Values from experiment

TbPd2Si (Pnma, Fe3C type) by measurement -> magnetic order antiferromagnetic